What is the band gap of Pb₃P₂S₈? It is about 2.4 eV. Er₂S₃ is a semiconductor with a band gap of around 2.58 eV.